Measured properties

compound, source, density [g/cm³]
"AlPO4 (P3121, berlinite, calculated from X-ray cell)", experimental, 2.62
Te (grey), experimental, 6.24